| composition | density [kg/m³], experimental |
|---|---|
| Ni (99.94% purity, 293 K) | 8800 |
| Ce (γ, fcc) | 6711 |
| C (P63/mmc, graphite) | 2250 |
| Th | 11720 |
| H2O (P63/mmc, ice Ih, 253.15 K) | 919.6 |
| As2Te3 | 6250 |
| Co (293 K) | 8900 |
| Be (α, 298.15 K) | 1847.7 |
| Cr (150 K) | 7140 |
| P2O5 (amorphous, 293 K) | 2390 |
| SiO2 (quartz, typical approximate value) | 2700 |
| Pt0.747Ir0.253 (annealed, composition converted from wt%, 273.15 K) | 21680 |